## PbS (300 K)
Measured results
transverse speed of sound: 1900 m/s

## Be (P63/mmc, polycrystal, hcp)
Measured results
transverse speed of sound: 8342 m/s

## Si3N4 (amorphous, 298 K)
Measured results
transverse speed of sound: 6200 m/s

## Be (293 K)
Measured results
transverse speed of sound: 8880 m/s